Experimental results

Experiments find that Sb (R-3m, rhombohedral) has a linear thermal expansion coefficient of 10.88 10⁻⁶/K. Experiment gives ZnO (hexagonal, along c) a linear thermal expansion coefficient of 2.9 10⁻⁶/K. Experiments find that CaZrO3 (ceramic, commercial dielectric ceramic grade, 313 to 673 K) has a linear thermal expansion coefficient of 8.5 10⁻⁶/K. Experiment gives Nd2O2Te (300 K) a linear thermal expansion coefficient of 12.5 10⁻⁶/K. Experiment gives Cr (300 K) a linear thermal expansion coefficient of 6.6 10⁻⁶/K. Experiments find that SiC (ceramic, sintered with B additive, density 3.10 g/cm3, 293 to 1273 K) has a linear thermal expansion coefficient of 4.9 10⁻⁶/K. Experiment gives ZrW2O8 (α, co-precipitated powder, 298 to 423 K) a linear thermal expansion coefficient of -10.35 10⁻⁶/K. Experiments find that MoSi2 (293 to 1273 K) has a linear thermal expansion coefficient of 8 10⁻⁶/K. Experiments find that Gd3Ga5O12 (Ia-3d, garnet, bulk) has a linear thermal expansion coefficient of 9.2 10⁻⁶/K. Experiment gives Zn (in the basal plane, 20 K) a linear thermal expansion coefficient of -2.05 10⁻⁶/K. Experiment gives Al2O3 (ceramic, 99.9% pure, MgO-doped, under 0.1% porosity) a linear thermal expansion coefficient of 8 10⁻⁶/K. Experiment gives Gd (298 K) a linear thermal expansion coefficient of 3.96 10⁻⁶/K. Experiment gives YC2 (293 to 1273 K) a linear thermal expansion coefficient of 7 10⁻⁶/K. Experiments find that NiTe (100 K) has a linear thermal expansion coefficient of 7.5 10⁻⁶/K. Experiments find that Te (along c, 273 to 473 K) has a linear thermal expansion coefficient of -2.53 10⁻⁶/K. Experiments find that Ir (crucible material) has a linear thermal expansion coefficient of 6 10⁻⁶/K.